Rb2S (Fm-3m, C1 (fluorite type)) | measured | unit cell a = 7.67 Å
InPO4(H2O)2 (β, monoclinic) | measured | unit cell a = 5.451 Å
LaSBr (CeSI type, orthorhombic) | measured | unit cell a = 7.19 Å, b = 13.99 Å, c = 7.02 Å
Rb0.3MoO3 | measured | unit cell a = 16.361 Å, b = 7.555 Å, c = 10.094 Å
Mg24Y5 (bcc) | measured | unit cell a = 11.2 Å
ZnTe (F-43m, zinc blende) | measured | unit cell a = 6.07 Å
CeO2 (Fm-3m, powder, fluorite, calcined powder before redox cycling) | measured | unit cell a = 5.412 Å
ErCo3H1.2 (R-3m, powder, PuNi3 type) | measured | unit cell a = 4.98 Å, c = 25.53 Å
Hg2Te2O7 (α, monoclinic) | measured | unit cell a = 12.91 Å, b = 7.407 Å, c = 13.256 Å
Cu2S (chalcocite, orthorhombic, pseudo-orthorhombic cell) | measured | unit cell a = 11.848 Å, b = 27.33 Å, c = 13.497 Å
TaBr4 (orthorhombic) | measured | unit cell b = 9.3 Å
Mn(UO2)2V2O8(H2O)4 (fritzscheite) | measured | unit cell a = 10.59 Å, b = 8.25 Å, c = 15.54 Å